By experiment, one obtains for PbTe (1.8e+18 carriers per cm³, n-type, ZrCl4-doped ingot, 298 K) a thermal conductivity of 2.2 W/(m K).

Measurements on SiO2 (α-quartz, along c, 323 K) yield a thermal conductivity of 10.7 W/(m K).

Measurements on W (1300 K) yield a thermal conductivity of 112.4 W/(m K).

By experiment, one obtains for Cr7C3 (CVD coating material) a thermal conductivity of 11 W/(m K).

Measurements on UO2.02 (7.3% porosity, 1270 K) yield a thermal conductivity of 2.46 W/(m K).

Measurements on Ni0.78Cr0.22 (approximate, composition from weight percent, 273 K) yield a thermal conductivity of 12 W/(m K).

By experiment, one obtains for C60 (fullerene C60, approximate value, 298 K) a thermal conductivity of 0.4 W/(m K).

Measurements on B4C (298 K) yield a thermal conductivity of 36 W/(m K).

By experiment, one obtains for TiO2 (P42/mnm, rutile, maximum of the curve, in the basal plane, 12 K) a thermal conductivity of 1700 W/(m K).

By experiment, one obtains for Si3N4 (ceramic, hot-pressed, porosity below 0.19%, 1473 K) a thermal conductivity of 14 W/(m K).

Measurements on ZrB2 (ceramic, hot pressed, fully dense, grain size 28.5 um, 1273 K) yield a thermal conductivity of 82 W/(m K).

Measurements on Bi (polycrystal, 473 K) yield a thermal conductivity of 7.2 W/(m K).

Measurements on ThC2 (673 K) yield a thermal conductivity of 20.5 W/(m K).

By experiment, one obtains for HfB2 (ceramic, reaction spark plasma sintered, 95.4% dense, 873 K) a thermal conductivity of 91 W/(m K).

Measurements on Au (annealed) yield a thermal conductivity of 300 W/(m K).

By experiment, one obtains for Cu0.7Zn0.3 (polycrystal, 70Cu-30Zn brass) a thermal conductivity of 120 W/(m K).